Values from experiment

- WC (100 g load): Knoop hardness (experimental) 1880 kgf/mm²